Laboratory data

formula, source, density [g/cm³]
"MgHAsO4(H2O)0.5 (monoclinic, synthetic, specific gravity, 288 K)", experimental, 3.155